Experimental results

## CaAl2Si4O12(H2O)2 (at 589 nm, wairakite, middle principal value)
Lab-measured results
refractive index: 1.5